By experiment, one obtains for ZnS (film, at 633 nm, cubic, polycrystalline film, 100 nm thick) a refractive index of 2.27.

By experiment, one obtains for Ca3Al2(SiO4)3 (Ia-3d, at 589 nm, grossular, synthetic) a refractive index of 1.734.